Experimental results

formula & method & diffusion coefficient [cm²/s] \\
\hline
Ag (powder, volume diffusion, derived from compact shrinkage with sintering model, for Ag, 1073 K) & experiment & 4.8e-10 \\
SiO2 (for H, 373 K) & experiment & 8.1e-10 \\